Q: What superconducting temperature has been measured for Bi2Sr2Ca2Cu3O10 (nominal oxygen)?
A: 110 K.